Experimental results

Researchers measured CuGaS2 and found that its electron mass is 0.12 m_e. When Si (longitudinal, 300 K) is measured, the electron mass is 0.9 m_e. Researchers measured PbSe (transverse, 0 K) and found that its electron mass is 0.04 m_e. Researchers measured InSb and found that its electron mass is 0.0136 m_e.